Experimental results

## Ca (atomisation enthalpy at 300 K, 300 K)
Measured results
cohesive energy: 42 kcal/mol

## Mg (heat of sublimation at 25 C, 298 K)
Measured results
cohesive energy: 35 kcal/mol

## Sr (sublimation energy converted to 0 K, 0 K)
Measured results
cohesive energy: 39.2 kcal/mol

## Ni (sublimation enthalpy, recommended value, 298 K)
Measured results
cohesive energy: 102.67 kcal/mol

## Mn (sublimation enthalpy at 298 K, 298 K)
Measured results
cohesive energy: 66.7 kcal/mol

## HgTe
Measured results
cohesive energy: 71.7 kcal/mol

## Ba (enthalpy of formation of gaseous atoms at 298 K, 298 K)
Measured results
cohesive energy: 42.5 kcal/mol

## Ca (atomisation enthalpy at 298 K, 298 K)
Measured results
cohesive energy: 46 kcal/mol

## Xe (solid, at melting point)
Measured results
cohesive energy: 3.57 kcal/mol

## Nd
Measured results
cohesive energy: 75.9 kcal/mol

## AlP (F-43m, sphalerite, heat of atomization from formation and evaporation heats)
Measured results
cohesive energy: 186.85 kcal/mol

## Nb (heat of atomization, 300 K)
Measured results
cohesive energy: 173 kcal/mol

## Pt (enthalpy of atomization at 298.15 K, 298 K)
Measured results
cohesive energy: 135.2 kcal/mol

## W (heat of atomisation)
Measured results
cohesive energy: 200 kcal/mol

## Ba (sublimation enthalpy to monatomic gas at 298 K, 298 K)
Measured results
cohesive energy: 42.5 kcal/mol

## Sm (rhombohedral, heat of sublimation)
Measured results
cohesive energy: 49.9 kcal/mol